Measured properties

As measured, AlN is found to have a static permittivity of 9.8.